Measured properties

According to lab measurements, Cs2(UO2)2V2O8(H2O)1 (margaritasite) has a unit cell of a = 10.514 Å, b = 8.425 Å, c = 7.25 Å.
In the laboratory, TiAl3 (I4/mmm, TiAl3 type (D0_22), face-centred F4/mmm cell) shows a unit cell of a = 5.42 Å, c = 8.58 Å.